CuAl0.5Ga0.5Se2 (A exciton, 10 K) by measurement -> exciton binding energy 0.029 eV
GaSb by measurement -> exciton binding energy 0.0028 eV
CdS (P63mc, wurtzite, B exciton, low temperature) by measurement -> exciton binding energy 0.029 eV
ZnO (P63mc, wurtzite, A exciton Γ5, from n=2 state, hydrogenic) by measurement -> exciton binding energy 0.06 eV